Measured properties

| formula | Vickers hardness [GPa], experimental |
|---|---|
| CuGe2P3 (F-43m, E1, F-43m) | 8.5 |
| Al6Si2O13 (ceramic, mullite, grain-growth annealed (M-80), load 4.90 N) | 11.3 |
| LiNbO3 | 5.5 |
| ZrC (50 g load) | 27 |
| TiC0.94 (Fm-3m, (100) face, B1, before annealing, load 0.1-0.2 kg) | 24.2 |
| LaB6 (Pm-3m, approximate) | 27.7 |
| NbN (bulk) | 14 |
| VC (cubic) | 29 |
| Ca5(PO4)3F (apatite) | 5.98 |
| Ta (1073 K) | 0.3629 |
| Cr23C6 (cubic) | 18 |
| SiC (ceramic, 0.3 kg load, commercial armor ceramic, density 3.20 g/cm3) | 22.6 |